Values from experiment

Q: What highest zone-centre phonon has been measured for Cs2UBr6 (A1g mode)?
A: 197 cm⁻¹.